Values from experiment

Task: give the experimental result for VB2 (298 K).
Answer: formation enthalpy -49 kcal/mol